composition & method & magnetic order \\
\hline
DyPtSn (Fe2P type) & experiment & antiferromagnetic \\
Er (P63/mmc, cph, conical) & experiment & ferromagnetic \\